Laboratory data

compound	bulk modulus (experimental) [GPa]
SrCl2 (Fm-3m, fluorite, isothermal, from single-crystal constants, 298 K)	36
CsCl (Pm-3m, CsCl type, adiabatic, 300 K)	18.2
NaNO2	21.9
MnO (Fm-3m, rock salt, adiabatic, 296 K)	147.27
Cd (P63/mmc, polycrystal, hcp, isothermal, third-order Birch-Murnaghan fit, 300 K)	46
GdLiF4 (I41/a)	76
Fe (298 K)	167
V (298 K)	161.9
BaCl2	47.2
UPt3	209
ThS (powder, isothermal)	145
Fe2B	164